Values from experiment

PbTiO3 (at 589 nm, least principal value) | measured | refractive index 2.698
BeAl2O4 (Pnma, at 589 nm, chrysoberyl, greatest principal value) | measured | refractive index 1.756
C (Fd-3m, at 488 nm, diamond, 298 K) | measured | refractive index 2.4
Cr (at 130 nm) | measured | refractive index 0.83